Reported measurements

Pt0.9Ir0.1 (373.2 K) by measurement -> resistivity 28 μΩ cm
Yb (polycrystal, 273.2 K) by measurement -> resistivity 28 μΩ cm
Au (573.2 K) by measurement -> resistivity 4.6 μΩ cm
Ni (100 K) by measurement -> resistivity 0.98 μΩ cm